BaF2 ((111) face, cleaved and tested in liquid nitrogen, average of scattered values, 77 K) was studied experimentally, and its surface energy equals 0.28 J/m².

CaF2 ((111) face, extrapolated to 0 K, 0 K) was studied experimentally, and its surface energy equals 0.45 J/m².

CaCO3 (R-3c, (10-11) face, calcite, cleavage rhombohedron plane) was studied experimentally, and its surface energy equals 0.23 J/m².

Si (fracture surface energy, in liquid nitrogen, 77 K) was studied experimentally, and its surface energy equals 1.8 J/m².

As measured, MgO (Fm-3m, (001) face, periclase, in vacuum, recalculated from original data, 98 K) is found to have a surface energy of 1.6 J/m².

GaAs ((110) face, zinc-blende) was studied experimentally, and its surface energy equals 0.86 J/m².

As measured, C (Fd-3m, (111) face, diamond) is found to have a surface energy of 5.5 J/m².

CaCO3 ((1010) face, in vacuum or inert atmosphere, 298 K) was studied experimentally, and its surface energy equals 0.23 J/m².

As measured, KCl ((001) face, in air, 298 K) is found to have a surface energy of 0.11 J/m².

As measured, CaF2 ((111) face) is found to have a surface energy of 0.51 J/m².

NaCl (fracture surface energy of cleavage plane, in liquid nitrogen, 77 K) was studied experimentally, and its surface energy equals 0.28 J/m².

As measured, MgO (Fm-3m, (100) face, rock-salt, 298 K) is found to have a surface energy of 1.5 J/m².